- LiYF4: unit cell (lab-measured) a = 5.17 Å, c = 10.74 Å
- Y2Ge3 (P6/mmm, AlB2 type): unit cell (lab-measured) a = 3.96 Å, c = 4.14 Å
- Cu2Cl(OH)3 (R-3, paratacamite): unit cell (lab-measured) a = 13.654 Å, c = 14.041 Å
- Ni12P5 (LT, as-cast multiphase sample, 0.1-0.2 at.% Sn): unit cell (lab-measured) c = 5.072 Å
- Cu2MnSiTe4 (cubic): unit cell (lab-measured) a = 6.05 Å
- ZnMoO4(H2O) (triclinic, ideal formula, usually water-deficient; twinned crystals): unit cell (lab-measured) a = 10.29 Å, b = 6.91 Å, c = 6.93 Å
- NdAlO3 (rhombohedral, hexagonal cell): unit cell (lab-measured) a = 5.319 Å, c = 12.91 Å
- MoSi2 (I4/mmm, C11b): unit cell (lab-measured) a = 3.205 Å, c = 7.845 Å
- Ba0.4La1.6Mn2O5 (brownmillerite): unit cell (lab-measured) a = 5.559 Å, b = 16.4 Å, c = 5.667 Å
- K2In2Sb3 (monoclinic): unit cell (lab-measured) a = 15.254 Å
- Sc (hcp): unit cell (lab-measured) a = 3.309 Å, c = 5.268 Å
- CuSm3SiS7 (hexagonal): unit cell (lab-measured) c = 5.68 Å
- SiI4 (Pa-3, cubic, DI_1 type): unit cell (lab-measured) a = 11.9 Å
- Pb9Sb8S21 (semseyite, monoclinic): unit cell (lab-measured) b = 11.974 Å
- NaBO2 (R-3c): unit cell (lab-measured) a = 11.93 Å, c = 6.46 Å
- Na2MgAl10O17 (β''-Al2O3): unit cell (lab-measured) a = 5.614 Å, c = 33.85 Å
- NaVSe2 (type II): unit cell (lab-measured) a = 3.735 Å, c = 20.639 Å
- ReF6 (orthorhombic, below transition at -3.5 C): unit cell (lab-measured) a = 9.61 Å, b = 8.76 Å, c = 5.06 Å
- Ni2Si (PbCl2 type, low-temperature phase, below 1214 C): unit cell (lab-measured) a = 7.03 Å, b = 4.99 Å, c = 3.72 Å
- CoSe2 (cP12): unit cell (lab-measured) a = 5.86 Å
- Pb(Zr0.52Ti0.48)0.9625Fe0.05O3 (R3m, powder, rhombohedral, nominal composition, hexagonal axes, coexisting with tetragonal phase, 298 K): unit cell (lab-measured) a = 5.73 Å, c = 13.899 Å
- Ba6Cu11F34 (triclinic cell): unit cell (lab-measured) a = 7.49 Å, b = 10.031 Å, c = 10.271 Å
- Y0.7Ca0.3Ba2Cu3O6 (approximate value, x about 0.3): unit cell (lab-measured) c = 11.81 Å
- NaMo4O6 (tetragonal NaMo4O6 type, repeat distance along the Mo chains): unit cell (lab-measured) c = 2.86 Å